Q: What vacancy migration energy has been measured for RbCl (for Cl)?
A: 0.73 eV.

Task: give the experimental result for SrF2 (Fm-3m, fluorite, for F).
Answer: vacancy migration energy 0.47 eV

Q: What vacancy migration energy has been measured for LiF (free vacancy, enthalpy, for Li)?
A: 0.75 eV.

Task: give the experimental result for Si (single vacancy).
Answer: vacancy migration energy 0.3 eV

Q: What vacancy migration energy has been measured for Ge (negatively charged vacancy, n-type)?
A: 0.42 eV.

Q: What vacancy migration energy has been measured for Au (for Au)?
A: 0.82 eV.

Task: give the experimental result for KCl (Fm-3m, NaCl structure, enthalpy, for K).
Answer: vacancy migration energy 0.68 eV

Q: What vacancy migration energy has been measured for SiC (P63mc, 4H, annealed ion-implanted samples, for C, along c)?
A: 4.4 eV.